formula, source, melting point [°C]
SnSb2Te4 (incongruent), experimental, 603